Measured properties

| composition | diffusion coefficient [cm²/s], experimental |
|---|---|
| Cu0.80Zn0.20 (alpha brass, chemical interdiffusion, for Zn, 1023 K) | 1.95e-09 |
| Fe (α, for Fe, 1173 K) | 4.16e-11 |
| SrTiO3 (chemical diffusion coefficient of oxygen vacancies, Fe-doped, acceptors 5.6e18 cm-3, for O, 1123 K) | 0.0002 |
| CoFe2O4 (self-diffusion, for Co, 1403 K) | 3.5e-11 |